NaPrSiO4 (at 589 nm, least principal value) | experimental | refractive index 1.861
BeAlSiO4(OH) (at 589 nm, euclase, anisotropic crystal) | experimental | refractive index 1.66
Zn(CN)2 (P-43m, at 589 nm, C3, cubic) | experimental | refractive index 1.47
HfO2 (film, average over visible range, sputtered Hf oxidized at 400 C) | experimental | refractive index 1.9
Re (at 443 nm, in the basal plane) | experimental | refractive index 3.57
WS2 (monolayer, at 633 nm) | experimental | refractive index 4.8937
CaAl12O19 (at 589 nm, in the basal plane) | experimental | refractive index 1.757
Si3N4 (amorphous, at 400 nm) | experimental | refractive index 2.072
V2O5 (at 589 nm, least principal value) | experimental | refractive index 2.1
Na9(SO4)4(IO3) (at 589 nm, hectorfloresite, middle principal value) | experimental | refractive index 1.521
Al2O3 (sapphire, infrared window) | experimental | refractive index 1.7
CaMn(SiO3)2(OH)(H2O)2 (at 589 nm, ruizite, middle principal value) | experimental | refractive index 1.715
C (Fd-3m, at 632 nm, diamond, 298 K) | experimental | refractive index 2.4
TiO2 (I41/amd, anatase, visible light, along c, 300 K) | experimental | refractive index 2.48
GaP (at 413.3 nm) | experimental | refractive index 4.081
KAlSi3O8 (at 589 nm, microcline, single listed value) | experimental | refractive index 1.53